- TiO2 (TiO2-R (ramsdellite)): unit cell (experimental) a = 4.9 Å, b = 9.46 Å, c = 2.96 Å
- PrCo4BH2.5 (P6/mmm, CeCo4B type, 298 K): unit cell (experimental) a = 5.24 Å, c = 7.098 Å
- WB2 (P63/mmc, powder, W2B5 type, arc-melted): unit cell (experimental) a = 2.985 Å, c = 13.878 Å
- N2H6FeF5 (298 K): unit cell (experimental) a = 15.6 Å
- Ca4La6Si6O24(OH)2 (apatite, hydrothermally synthesized): unit cell (experimental) a = 9.66 Å, c = 7.12 Å
- Cu1.8S (fluorite type, cation positions deviate slightly from fluorite): unit cell (experimental) a = 5.56 Å
- HgCl2 (orthorhombic, Pbnm axis setting): unit cell (experimental) a = 4.325 Å, b = 12.735 Å, c = 5.963 Å
- Mo2.065S3 (monoclinic average subcell of twinned crystal, true symmetry triclinic, 110 K): unit cell (experimental) a = 6.079 Å, b = 3.2 Å, c = 8.616 Å
- IrTe3 (Pa-3, C2): unit cell (experimental) a = 6.413 Å
- Mg3Ce (Fm-3m, BiF3 type): unit cell (experimental) a = 7.428 Å
- Nd2NiO4 (I4/mmm, K2MgF4 type): unit cell (experimental) a = 3.81 Å, c = 12.31 Å
- Mn5(SiO4)2(OH)2 (alleghanyite, P21/b setting, a unique, alpha 108.6 deg): unit cell (experimental) a = 4.85 Å, b = 10.72 Å, c = 8.275 Å
- EuMnO3 (orthorhombic): unit cell (experimental) c = 7.451 Å
- (Mn0.7Fe0.3)22Si37 (P-4c2, 298 K): unit cell (experimental) a = 5.483 Å, c = 95.172 Å
- CeTmS3 (CeTmS3 type, monoclinic, angle is gamma): unit cell (experimental) a = 11.09 Å, c = 3.98 Å
- Pr2Co3Ge5 (Lu2Co3Si5 type): unit cell (experimental) a = 9.802 Å, b = 11.94 Å, c = 5.838 Å